Task: give the experimental result for Pu (α, monoclinic, phase stable below 119 C).
Answer: density 19.82 g/cm³

Task: give the experimental result for AlBr3 (P21/c, monoclinic).
Answer: density 3.205 g/cm³

Task: give the experimental result for Na2Ca8(SiO3)3Si2O7(OH)6(H2O)8 (jennite).
Answer: density 2.32 g/cm³

Task: give the experimental result for Er (hcp).
Answer: density 9.05 g/cm³

Task: give the experimental result for Li(NH3)4 (cubic, X-ray density, cubic phase stable about 82-89 K).
Answer: density 0.572 g/cm³

Task: give the experimental result for Os (P63/mmc, hcp, 293 K).
Answer: density 22.48 g/cm³

Task: give the experimental result for Ag2Te (III, hessite, monoclinic, natural mineral, 298 K).
Answer: density 8.405 g/cm³

Task: give the experimental result for Zn8(BO3)3O2(OH)3 (R32, X-ray density).
Answer: density 3.956 g/cm³

Q: What density has been measured for LiInS2?
A: 3.54 g/cm³.

Task: give the experimental result for Zr0.97Y0.06O2.03 (ceramic, tetragonal, TZP, 3 mol% Y2O3, 0.2-0.4 um grains).
Answer: density 6.05 g/cm³

Task: give the experimental result for W (heavily worked).
Answer: density 19.3 g/cm³

Task: give the experimental result for BaSn2S3 (powder, α, orthorhombic, experimental, below X-ray density).
Answer: density 4.828 g/cm³

Q: What density has been measured for FeAsO4(H2O)2 (Pbca, scorodite, specific gravity)?
A: 3.3 g/cm³.

Task: give the experimental result for H2O (P63cm, ice, hexagonal).
Answer: density 0.9175 g/cm³

Task: give the experimental result for Li2CO3 (given as specific gravity).
Answer: density 2.11 g/cm³

Task: give the experimental result for Y2SiO5 (Ce-doped).
Answer: density 4.5 g/cm³

Q: What density has been measured for VO(OH)2 (duttonite)?
A: 3.24 g/cm³.

Q: What density has been measured for CeB6 (Pm-3m, cubic, CsCl type)?
A: 4.8 g/cm³.

Task: give the experimental result for MgTiO3.
Answer: density 3.89 g/cm³

Q: What density has been measured for PuC (theoretical full density)?
A: 13.6 g/cm³.

Task: give the experimental result for ZrSiO4 (I41/amd, zircon, specific gravity, non-metamict).
Answer: density 4.7 g/cm³

Task: give the experimental result for RbSm(SO4)2(H2O)4 (P21/c, monoclinic).
Answer: density 3.03 g/cm³

Q: What density has been measured for PbMoO4 (wulfenite, given as specific gravity)?
A: 6.8 g/cm³.

Q: What density has been measured for UO2 (previously heated to 1300 C, 298 K)?
A: 10.82 g/cm³.